Researchers measured Bi2Sr2CaCu2O8 (orthorhombic, unspecified oxygen excess) and found that its unit cell is c = 30.81 Å.
When BiNa (P4/mmm, L1_0, face-centred tetragonal cell) is measured, the unit cell is a = 4.9 Å.
When Cu0.6Mg0.4Al2O4 (Fd-3m, spinel, quenched from 1173 K) is measured, the unit cell is a = 8.081 Å.
When Co(OH)2 (P-3m1, β, C6 type) is measured, the unit cell is a = 3.195 Å, c = 4.66 Å.
When MgB4 (MgB4 type, Pnam setting) is measured, the unit cell is a = 5.464 Å, b = 7.472 Å, c = 4.428 Å.
Researchers measured CuCr1.2S4Ti0.8 (Fd-3m, spinel) and found that its unit cell is a = 9.918 Å.
Researchers measured NaYSiO4 (olivine-like) and found that its unit cell is c = 6.3 Å.
Researchers measured Mn27Si47 (approximate, common to the higher manganese silicides) and found that its unit cell is a = 5.53 Å.
When K2Cd(CN)4 (Fd-3m, spinel) is measured, the unit cell is a = 12.8 Å.
When WC0.61 (Fm-3m, β, fcc (B1)) is measured, the unit cell is a = 4.22 Å.
Researchers measured Co2(OH)AsO4 (adamite type) and found that its unit cell is a = 8.248 Å, b = 8.551 Å, c = 6.036 Å.
When Ni50Mn40In10 (14M martensite) is measured, the unit cell is a = 4.284 Å, b = 5.811 Å, c = 30.109 Å.
Researchers measured FeOCl (300 K) and found that its unit cell is a = 3.773 Å, b = 7.91 Å, c = 3.303 Å.
When Mo2S3 (monoclinic) is measured, the unit cell is a = 8.633 Å, b = 3.208 Å.
Researchers measured MnY4S7 (monoclinic, Y5S7 type) and found that its unit cell is a = 12.636 Å, b = 3.79 Å, c = 11.443 Å.
Researchers measured SrFe12O19 (P63/mmc, magnetoplumbite, along a, 298 K) and found that its unit cell is a = 5.85 Å.